Si (film, 1.9e+16 carriers per cm³, p-type, 1.5 um heteroepitaxial (100) film on sapphire, deposited at 1050 C, after oxidation, Hall) by measurement -> hole mobility 195 cm²/(V s)